Reported measurements

## Al (at 10000 nm, polished, near-normal incidence)
Experimental results
reflectance: 97 %

## Ag2SnFeS4 (at 580 nm, hocartite, in the basal plane)
Experimental results
reflectance: 24 %

## Mn7SiO12 (I41/acd, at 580 nm, braunite, R1, lower of two polarised values)
Experimental results
reflectance: 19 %

## CoAsS (Pca21, at 400 nm, cobaltite)
Experimental results
reflectance: 48.2 %

## Sb (R-3m, at 580 nm, antimony, rhombohedral, R2, higher of two polarisations)
Experimental results
reflectance: 70.8 %

## Fe0.5Mn0.5WO4 (P2/c, wolframite)
Experimental results
reflectance: 16 %

## Be (at 269.5 nm, 298 K)
Experimental results
reflectance: 57.5 %

## Ag (film, at 2000 nm, chemically deposited)
Experimental results
reflectance: 97.8 %

## W (at 10000 nm, band 9-11 um, 298 K)
Experimental results
reflectance: 95.5 %

## Ag (at 1600 nm)
Experimental results
reflectance: 97.9 %

## AgBr (at 33000 nm, residual-ray band)
Experimental results
reflectance: 11.7 %

## Pb19Sb13S35Cl7 (at 580 nm, ardaite, R1, polarised, natural mineral)
Experimental results
reflectance: 31.7 %

## Fe1.5Cr0.2 (Pm-3m, at 440 nm, chromferide)
Experimental results
reflectance: 50.4 %

## Ag2S (acanthite, white-light average, not a single wavelength)
Experimental results
reflectance: 32 %

## Cu9S5 (at 400 nm, digenite)
Experimental results
reflectance: 28.7 %

## Ti (at 600 nm, 25 deg incidence, bright metal surface, 298 K)
Experimental results
reflectance: 52 %

## CuTe (Pmmn, at 700 nm, vulcanite, R2, higher-reflectance polarisation)
Experimental results
reflectance: 79.3 %

## Ag (at 1980 nm, 298 K)
Experimental results
reflectance: 99.41 %

## Mg0.9Fe0.1TiO3 (at 640 nm, geikielite, natural solid solution, 29.4 wt% MgO, in the basal plane)
Experimental results
reflectance: 13.95 %

## CaWO4 (I41/a, at 650 nm, scheelite, polished mineral surface, in air)
Experimental results
reflectance: 10 %

## Ag (at 320 nm)
Experimental results
reflectance: 4 %

## CoAsS (Pca21, at 540 nm, cobaltite)
Experimental results
reflectance: 50.7 %

## C (at 600 nm, graphite, mean over randomly oriented grains, unpolarised, in air)
Experimental results
reflectance: 13.4 %

## Ag3AuTe2 (petzite, green light, in air)
Experimental results
reflectance: 37.1 %

## Ag3AsS3 (at 600 nm, proustite, maximum)
Experimental results
reflectance: 30 %

## Sb (at 370 nm, native mineral, in air, unpolarised, mean over measurements)
Experimental results
reflectance: 63.2 %

## NiSbS (at 546 nm, ullmannite, natural mineral, in air)
Experimental results
reflectance: 46.4 %

## Pt (film, at 600 nm, freshly evaporated)
Experimental results
reflectance: 75.2 %

## LiF (at 12600 nm)
Experimental results
reflectance: 1.6 %

## Ta (at 500 nm)
Experimental results
reflectance: 38 %

## Au (at 600 nm)
Experimental results
reflectance: 89 %

## CdS (P63mc, at 400 nm, greenockite, polished section)
Experimental results
reflectance: 20.1 %